Experimental results

compound	unit cell (experimental)
BaO2 (I4/mmm, CaC2 type, larger face-centred tetragonal cell)	a = 5.384 Å
Cu3N (Pm-3m, ReO3 type)	a = 3.814 Å
Sm0.75Y0.25S (Fm-3m, NaCl structure)	a = 5.69 Å
Y2Cu2O5 (orthorhombic, slightly oxygen-deficient)	a = 10.799 Å, b = 3.496 Å, c = 12.456 Å
Zr(Cr0.4Fe0.6)2 (P63/mmc, powder, C14, in oxidized Zr(Cr0.4Fe0.6)2 powder, 298 K)	a = 5.015 Å, c = 8.206 Å
Dy6Ge2.5S14 (P63, Al3.33Ce6S14 type, subcell; a larger supercell exists)	a = 9.73 Å, c = 5.82 Å
Y3Cd2Zn3 (hexagonal)	a = 15.103 Å, c = 14.985 Å
EuPdGe (EuNiGe type, monoclinic, gamma = 132.64 deg)	a = 6.132 Å, b = 7.934 Å, c = 7.441 Å
BeTe	a = 5.622 Å
Co10.33Al24.67Si7 (τ7)	a = 13.846 Å, b = 23.05 Å, c = 7.336 Å
TiH2 (face-centred tetragonal, low-temperature form)	a = 4.528 Å, c = 4.279 Å
Li2Th4(MoO4)9 (cubic)	a = 14.49 Å
FePt (P4/mmm, L1_0, body-centred tetragonal cell)	a = 2.73 Å
SrBi2Ta2O9	c = 25 Å
GdCo2Cu3	a = 5.01 Å, c = 4.04 Å
NiAs3 (skutterudite, 298 K)	a = 8.33 Å
Y6Co2Ga (Ho6Co2Ga type)	a = 9.43 Å, b = 9.498 Å, c = 9.917 Å
V2C (α, orthorhombic)	c = 5.03 Å
Hg (body-centred tetragonal, phase obtained after pressure, 77 K)	a = 3.995 Å, c = 2.825 Å
Mg1.11Si1.89O6H2.22 (P-31m, phase D)	a = 4.745 Å, c = 4.345 Å
CdTe (F-43m, zinc blende)	a = 6.488 Å
YCo2B2 (I4/mmm, 298 K)	a = 3.561 Å
IrPb (NiAs type)	a = 3.99 Å
Co3S4 (Fd-3m, spinel)	a = 9.36 Å